Reported measurements

- BiB3O6 (converse effect, axis 2 along monoclinic unique axis): piezoelectric coefficient d21 (measured) 15.6 pC/N